{"formula": "Cu (700 K)", "source": "measured", "linear thermal expansion coefficient [10⁻⁶/K]": 20}
{"formula": "TiS2 (P-3m1, C6 (CdI2 type), near-stoichiometric, slightly Ti-rich, along a, 298 K)", "source": "measured", "linear thermal expansion coefficient [10⁻⁶/K]": 9.6}
{"formula": "Pd (800 K)", "source": "measured", "linear thermal expansion coefficient [10⁻⁶/K]": 14}
{"formula": "Er (P63/mmc, powder, hcp, average over axes, from lattice constants, 100 to 302 K)", "source": "measured", "linear thermal expansion coefficient [10⁻⁶/K]": 10}
{"formula": "Lu2O3 (Ia-3, C-type rare earth, approximate, common value for several rare-earth oxides, 298 to 933 K)", "source": "measured", "linear thermal expansion coefficient [10⁻⁶/K]": 8.1}
{"formula": "VC (Fm-3m, B1)", "source": "measured", "linear thermal expansion coefficient [10⁻⁶/K]": 6.5}
{"formula": "Al2O3 (ceramic, porosity 0-5%, 293 to 1255 K)", "source": "measured", "linear thermal expansion coefficient [10⁻⁶/K]": 9}
{"formula": "ScC (293 to 1373 K)", "source": "measured", "linear thermal expansion coefficient [10⁻⁶/K]": 11}
{"formula": "Al (298 K)", "source": "measured", "linear thermal expansion coefficient [10⁻⁶/K]": 22}
{"formula": "Cu0.28Ni0.72", "source": "measured", "linear thermal expansion coefficient [10⁻⁶/K]": 14}
{"formula": "(NH4)2FeCl5(H2O) (along c, 298 K)", "source": "measured", "linear thermal expansion coefficient [10⁻⁶/K]": 41}
{"formula": "KAlSi3O8 (orthoclase (adularia), along b, 298 K)", "source": "measured", "linear thermal expansion coefficient [10⁻⁶/K]": -2.3}